Experimental results

Researchers measured Pb and found that its heat of fusion is 1.2 kcal/mol. When CuCl is measured, the heat of fusion is 1.8 kcal/mol. Researchers measured Ho and found that its heat of fusion is 2.9 kcal/mol. When CaTiSiO5 (sphene) is measured, the heat of fusion is 30 kcal/mol. When AsF5 is measured, the heat of fusion is 2.7 kcal/mol. When Gd is measured, the heat of fusion is 2.4 kcal/mol. Researchers measured CdSb and found that its heat of fusion is 7.7 kcal/mol. When KO2 is measured, the heat of fusion is 3.9 kcal/mol. Researchers measured PbI2 and found that its heat of fusion is 5.3 kcal/mol. When Sb (A7) is measured, the heat of fusion is 4.8 kcal/mol. Researchers measured Bi2Se3 and found that its heat of fusion is 28 kcal/mol. Researchers measured H2S (at the melting point) and found that its heat of fusion is 0.57 kcal/mol.